Laboratory data

Measurements on CoAsS (Pca21, cobaltite, calculated from X-ray cell) yield a density of 6.34 g/cm³.
Measurements on InI3 yield a density of 4.68 g/cm³.
By experiment, one obtains for Pb5Sb4S11 (β, orthorhombic, calculated from X-ray cell) a density of 6.21 g/cm³.
Measurements on Cu5LuS4 (hexagonal Cu5RTe4 type) yield a density of 5.77 g/cm³.
By experiment, one obtains for CsCr(SO4)2(H2O)12 (alum) a density of 2.04 g/cm³.
Measurements on K2CoF4 (I4/mmm) yield a density of 3.22 g/cm³.
Measurements on TiN (Fm-3m, NaCl type) yield a density of 5.44 g/cm³.
Measurements on HfSi2 yield a density of 8.02 g/cm³.
By experiment, one obtains for Cr (commercial chromium metal) a density of 7.19 g/cm³.
By experiment, one obtains for CaI2 (293 K) a density of 3.95 g/cm³.
Measurements on Li7MnN4 (P-43n, cubic, CaF2-type superstructure) yield a density of 2.42 g/cm³.
Measurements on K2Pd3SnS6 (powder, hexagonal) yield a density of 4.16 g/cm³.
Measurements on Cu8Pd75.808Si16.192 (amorphous) yield a density of 10.44 g/cm³.
By experiment, one obtains for NbC (cubic, theoretical (fully dense)) a density of 7.8 g/cm³.
By experiment, one obtains for PrFe10Mo2 (I4/mmm, ThMn12 type, theoretical density from lattice constants) a density of 8.2584 g/cm³.
By experiment, one obtains for WC (hexagonal) a density of 15.5 g/cm³.